Values from experiment

- Zn2Fe(PO4)2(H2O)4 (phosphophyllite): density (experimental) 3.1 g/cm³
- Pr4O4Se3 (directly measured density): density (experimental) 6.42 g/cm³
- SnS2 (P-3m1, trigonal): density (experimental) 4.5 g/cm³
- NaNO3: density (experimental) 2.267 g/cm³
- Nb0.755Si0.245 (tetragonal, 293 K): density (experimental) 7.35 g/cm³
- CaCO3 (Pnma, aragonite): density (experimental) 2.9 g/cm³
- MnCO3 (R-3c, rhodochrosite, specific gravity): density (experimental) 3.5 g/cm³
- Ce1.32Pb1.68Ge1.67Se7 (hexagonal, calculated from X-ray cell): density (experimental) 6.31 g/cm³
- HgBr2 (given as specific gravity): density (experimental) 6.053 g/cm³
- CuUO4(H2O)2 (P-1, vandenbrandeite, calculated from lattice constants): density (experimental) 5.26 g/cm³
- SrTiO3 (specific gravity): density (experimental) 5.13 g/cm³
- Nb2SnC (P63/mmc, theoretical density from lattice parameters): density (experimental) 8.4 g/cm³
- ZrB12 (given as specific gravity): density (experimental) 3.63 g/cm³
- La2(CO3)3(H2O)8 (298 K): density (experimental) 2.7 g/cm³
- Ca9H2Si6O18(OH)8(H2O)6 (jennite, calculated from X-ray cell): density (experimental) 2.36 g/cm³
- Mn2B (tetragonal, theoretical density from lattice): density (experimental) 7.18 g/cm³